Values from experiment

[experimental] TiO2 (I41/amd, anatase, to new form, possibly PbO2 or CaCl2 structure): transition pressure = 26 kbar
[experimental] C (graphite, to diamond, 1523 K): transition pressure = 60 kbar
[experimental] La (dhcp, to fcc, 298 K): transition pressure = 23 kbar
[experimental] Sr (ccp, to bcc, 298 K): transition pressure = 35 kbar
[experimental] CaCO3 (calcite, to aragonite, 673 K): transition pressure = 10 kbar
[experimental] Ce (Fm-3m, γ (fcc), to α phase (fcc), 298 K): transition pressure = 8 kbar
[experimental] PbSe (Pnma, orthorhombic, to CsCl type): transition pressure = 160 kbar
[experimental] GaAs (to metallic phase; pressure-scale fixed point): transition pressure = 190 kbar
[experimental] Ce (Fm-3m, γ-fcc, to α-fcc, approximate, 298 K): transition pressure = 7 kbar
[experimental] Mg2SiO4 (Pnma, olivine (α), to β-Mg2SiO4 (distorted spinel), 1273 K): transition pressure = 143 kbar
[experimental] NiS2 (pyrite, semiconductor to metal, approximate value, 298 K): transition pressure = 30 kbar
[experimental] CeP (Fm-3m, NaCl type (B1), to CsCl type (B2)): transition pressure = 150 kbar
[experimental] CdTe (F-43m, zinc blende, to NaCl structure, increasing pressure): transition pressure = 39 kbar
[experimental] TmTe (semiconductor to metal transition): transition pressure = 30 kbar
[experimental] CdS (approximate): transition pressure = 30 kbar
[experimental] Te (insulator to metallic state): transition pressure = 40 kbar
[experimental] CsNiF3 (CsNiF3-I, to CsNiF3-II, at elevated temperature): transition pressure = 5 kbar
[experimental] CeAs (Fm-3m, B1, to B2 structure, midpoint of hysteresis): transition pressure = 140 kbar
[experimental] AgBr (Fm-3m, NaCl type, to HgS (cinnabar) structure): transition pressure = 82 kbar
[experimental] TlI (Cmcm, orthorhombic, to CsCl structure, increasing pressure, 298 K): transition pressure = 4.5 kbar
[experimental] SnO2 (tetragonal, to orthorhombic, 1273 K): transition pressure = 162 kbar
[experimental] Nd (dhcp, to fcc, 298 K): transition pressure = 50 kbar
[experimental] RbI (298 K): transition pressure = 4 kbar